## Ge4S6Br4 (triclinic)
Lab-measured results
unit cell: a = 8.806 Å

## Ca5(BO3)3F (monoclinic)
Lab-measured results
unit cell: a = 8.125 Å, b = 16.051 Å, c = 3.538 Å

## HgSO4 (orthorhombic)
Lab-measured results
unit cell: a = 4.821 Å, b = 6.581 Å, c = 4.785 Å

## Y10Si4B2O26 (P63/m, apatite)
Lab-measured results
unit cell: a = 9.15 Å, c = 6.75 Å

## Zr3Al (Pm-3m, Cu3Au type)
Lab-measured results
unit cell: a = 4.372 Å

## KMnF4(H2O) (C2/c setting, 298 K)
Lab-measured results
unit cell: a = 13.907 Å

## MoTe2 (monoclinic high-temperature form, water quenched, slightly Te-deficient, MoTe2-x with x 0.01 to 0.1)
Lab-measured results
unit cell: a = 6.33 Å, b = 3.469 Å, c = 13.86 Å

## Nb0.489Zr0.396Mo0.115 (Im-3m, polycrystal, bcc β solid solution, quenched)
Lab-measured results
unit cell: a = 3.384 Å

## TbMnO3 (orthorhombic, Pbnm setting)
Lab-measured results
unit cell: a = 5.297 Å, b = 5.831 Å, c = 7.403 Å

## La0.5Ca0.5MnO3 (powder, orthorhombic perovskite)
Lab-measured results
unit cell: a = 5.423 Å, b = 7.632 Å, c = 5.415 Å

## EuHg2 (P-3m1, CeCd2 type)
Lab-measured results
unit cell: a = 4.978 Å, c = 3.71 Å

## GeTe (Fm-3m, NaCl type, 663 K)
Lab-measured results
unit cell: a = 5.992 Å

## MnFe2O4 (spinel)
Lab-measured results
unit cell: a = 8.51 Å

## Ba2CaMoO6 (Fm-3m)
Lab-measured results
unit cell: a = 8.376 Å

## YCoAl2 (MgCuAl2 type)
Lab-measured results
unit cell: b = 10.15 Å, c = 7.06 Å

## Gd7Rh3 (P63mc, Th7Fe3 type)
Lab-measured results
unit cell: a = 9.84 Å, c = 6.21 Å

## FeSe (P4/nmm, PbO type (B10), low-temperature form)
Lab-measured results
unit cell: a = 3.773 Å, c = 5.529 Å

## TiFe (no CsCl-type superlattice lines observed)
Lab-measured results
unit cell: a = 2.978 Å

## B (β-tetragonal)
Lab-measured results
unit cell: a = 10.061 Å, c = 14.21 Å

## Cs3Sb (Cs3Sb type)
Lab-measured results
unit cell: a = 9.128 Å

## CuLu3.33Pb1.5S7 (monoclinic)
Lab-measured results
unit cell: a = 12.926 Å, b = 3.895 Å, c = 11.992 Å

## In11Mo40O62
Lab-measured results
unit cell: a = 28.878 Å, b = 9.513 Å, c = 9.883 Å

## MgY6Si2S14 (hexagonal)
Lab-measured results
unit cell: c = 5.62 Å

## HfO2 (cubic)
Lab-measured results
unit cell: a = 5.125 Å